## BaSiF6 (298 K)
Lab-measured results
formation enthalpy: -2894 kJ/mol

## Sb4O6 (298 K)
Lab-measured results
formation enthalpy: -1409.2 kJ/mol

## LaNi5 (298 K)
Lab-measured results
formation enthalpy: -157.8 kJ/mol

## Pr2(SeO3)3(H2SeO3) (298 K)
Lab-measured results
formation enthalpy: -3366.2 kJ/mol